Laboratory data

formula & method & density [g/cm³] \\
\hline
SiO2 (α-quartz, given as specific gravity, 298 K) & experiment & 2.65 \\
Fe2TiO5 (pseudobrookite) & experiment & 4.39 \\